Table 6. Band gap of some solids
Material	E_g (eV)
MgY6Si2S14	2.26
YSe	0
TeY	0
Y3Co	0